Measured properties

composition, source, density [g/cm³]
"B4C (polycrystal, pyrolytic deposit, slightly boron-rich)", experimental, 2.51
"Fe1.47Mg5.53Si8O22(OH)2 (Pnma, anthophyllite)", experimental, 3.111
Cs2Hg3Sn2S8 (triclinic), experimental, 5.207
Ca3V10O28(H2O)16, experimental, 2.22
"(NH4)2SO4 (orthorhombic, 293 K)", experimental, 1.774
Al8Fe2Si, experimental, 3.58
"LiI (Eu-doped, 6Li isotope, specific gravity)", experimental, 4.08
TlAsS2 (lorandite), experimental, 5.53
PuP, experimental, 9.974
"Ga4Li5 (P-3m1, trigonal)", experimental, 3.8
ZnTh(NO3)6(H2O)8 (P21/c), experimental, 2.51
"MoSi2 (tetragonal, given as specific gravity)", experimental, 6.24
La (α), experimental, 6.162
"Th (induction melted, 298 K)", experimental, 11.6
"UGeSe (tetragonal, calculated from X-ray lattice parameters)", experimental, 9.86
"Ag (pure, hammered, from specific gravity)", experimental, 10.5